What is the gap of Th3Al2? It has none, as it is a metal.

The gap of Au5Al2 is 0 eV, as it is metallic.